Values from experiment

formula	thermal conductivity (lab-measured) [W/(cm K)]
Tl (polycrystal, 373.2 K)	0.44
VC (heat-soaked at 1913 C before test, 2341.5 K)	0.53
ZrN (ceramic, pressed and sintered, density 6.84 g/cm3, 1699.8 K)	0.17
Cd (purity at least 99.9%, 8 K)	18
Si (film, polycrystalline, p-doped CMOS capacitor layer, 213 ohm/sq, 300 K)	0.17
C (Fd-3m, diamond, type I, 100 K)	30
V (Im-3m, bcc, 373 K)	0.31
BN (polycrystal, hexagonal, pyrolytic BN, along a, 473 K)	0.6
Ag (purity at least 99.9%, 80 K)	4.7
AlP (F-43m, zincblende, lattice part, 300 K)	0.9
ZnSO4(H2O)7 (0.25 wt% FeSO4·7H2O impurity, third cooling run, 7.6 K)	1.4
Pt (technically pure, 298 K)	0.67